{"formula": "KOH", "source": "lab-measured", "heat capacity [cal/(mol K)]": 16}
{"formula": "K2O2 (298 K)", "source": "lab-measured", "heat capacity [cal/(mol K)]": 24}
{"formula": "WSi2 (293 K)", "source": "lab-measured", "heat capacity [cal/(mol K)]": 15}
{"formula": "P (form listed as P, not P4)", "source": "lab-measured", "heat capacity [cal/(mol K)]": 5.1}
{"formula": "Zn (tabulated as Cv, said usable as Cp, 300 K)", "source": "lab-measured", "heat capacity [cal/(mol K)]": 6}
{"formula": "CdCr2S4 (298.15 K)", "source": "lab-measured", "heat capacity [cal/(mol K)]": 38}
{"formula": "Ca3MgSi2O8 (merwinite, 298 K)", "source": "lab-measured", "heat capacity [cal/(mol K)]": 60}
{"formula": "Pt (Cp, 293 K)", "source": "lab-measured", "heat capacity [cal/(mol K)]": 6.1}
{"formula": "ZrBr2 (298 K)", "source": "lab-measured", "heat capacity [cal/(mol K)]": 21}
{"formula": "MnSO4 (293 to 373 K)", "source": "lab-measured", "heat capacity [cal/(mol K)]": 28}
{"formula": "Sb2O3 (298 K)", "source": "lab-measured", "heat capacity [cal/(mol K)]": 24}
{"formula": "UN (from fit to enthalpy data, 298.15 K)", "source": "lab-measured", "heat capacity [cal/(mol K)]": 11}
{"formula": "Fe2(SO4)3 (constant value given for the temperature range, 273 to 373 K)", "source": "lab-measured", "heat capacity [cal/(mol K)]": 66}
{"formula": "WS2 (298 K)", "source": "lab-measured", "heat capacity [cal/(mol K)]": 15}
{"formula": "KI (298 K)", "source": "lab-measured", "heat capacity [cal/(mol K)]": 13}
{"formula": "Pd (Fm-3m, fcc)", "source": "lab-measured", "heat capacity [cal/(mol K)]": 6.2}
{"formula": "AlCl3(H2O)6 (288 to 327 K)", "source": "lab-measured", "heat capacity [cal/(mol K)]": 76}
{"formula": "NaH2PO4 (298.15 K)", "source": "lab-measured", "heat capacity [cal/(mol K)]": 28}
{"formula": "AlPO4 (298 K)", "source": "lab-measured", "heat capacity [cal/(mol K)]": 22}
{"formula": "Na2S (298 K)", "source": "lab-measured", "heat capacity [cal/(mol K)]": 20}
{"formula": "MnSO4 (298 K)", "source": "lab-measured", "heat capacity [cal/(mol K)]": 24}
{"formula": "Li (298.15 K)", "source": "lab-measured", "heat capacity [cal/(mol K)]": 5.9}
{"formula": "CaSO4(H2O)0.5 (α, 298 K)", "source": "lab-measured", "heat capacity [cal/(mol K)]": 29}
{"formula": "CuO (298 K)", "source": "lab-measured", "heat capacity [cal/(mol K)]": 10}
{"formula": "V (Im-3m, bcc, 273 K)", "source": "lab-measured", "heat capacity [cal/(mol K)]": 6}
{"formula": "K2SnCl6 (mean over range, 292 to 323 K)", "source": "lab-measured", "heat capacity [cal/(mol K)]": 54}
{"formula": "K2Cr2(SO4)4(H2O)24 (292 to 324 K)", "source": "lab-measured", "heat capacity [cal/(mol K)]": 324}
{"formula": "B2O3 (crystalline, not glass, 298 K)", "source": "lab-measured", "heat capacity [cal/(mol K)]": 15}
{"formula": "MnTe2 (298 K)", "source": "lab-measured", "heat capacity [cal/(mol K)]": 19}
{"formula": "KH2AsO4 (289 to 319 K)", "source": "lab-measured", "heat capacity [cal/(mol K)]": 32}
{"formula": "NbN (293 K)", "source": "lab-measured", "heat capacity [cal/(mol K)]": 10}
{"formula": "La2(SO4)3(H2O)9 (mean over range, 273 to 319 K)", "source": "lab-measured", "heat capacity [cal/(mol K)]": 152}